Measured properties

InSb (5.8e+15 carriers per cm³, p-type, bulk of bicrystal, at 1 T, Hall, 77 K) | experimental | hole mobility 4600 cm²/(V s)
SrCuSeF (film, 1.6e+19 carriers per cm³, p-type, PLD film deposited at 200 C, Hall) | experimental | hole mobility 0.13 cm²/(V s)
Sb2Te3 (film, 8.5e+19 carriers per cm³, p-type, no Te nanoparticles, Hall) | experimental | hole mobility 33.6 cm²/(V s)
C (Fd-3m, film, diamond, homoepitaxial CVD, boron-doped p-type, highest value) | experimental | hole mobility 1590 cm²/(V s)
ZnO (film, 8.6e+18 carriers per cm³, p-type, N-doped) | experimental | hole mobility 24.1 cm²/(V s)
GaP (purest available material, drift, 300 K) | experimental | hole mobility 135 cm²/(V s)
CdSe (300 K) | experimental | hole mobility 50 cm²/(V s)
AlAs (F-43m, sphalerite) | experimental | hole mobility 180 cm²/(V s)
GaAs (film, highest value, undoped p-type, MBE-grown under As-rich conditions, Hall, 77 K) | experimental | hole mobility 4200 cm²/(V s)
InAs (bulk, approximate value, 300 K) | experimental | hole mobility 460 cm²/(V s)
Si (Fd-3m, diamond, high purity, Hall, 300 K) | experimental | hole mobility 425 cm²/(V s)
BaTiO3 (KF flux grown, as-grown, drift, 298 K) | experimental | hole mobility 0.0003 cm²/(V s)
Si (298 K) | experimental | hole mobility 450 cm²/(V s)
Cu2ZnSnS4 (film, 1.7e+19 carriers per cm³, p-type, electrodeposited) | experimental | hole mobility 5.23 cm²/(V s)
PbTe (1.5e+19 carriers per cm³, p-type, Au-doped, 0.012 at. %, Hall, 77 K) | experimental | hole mobility 2300 cm²/(V s)
ZnO (film, 5e+19 carriers per cm³, p-type, N-Ga codoped, Hall) | experimental | hole mobility 0.07 cm²/(V s)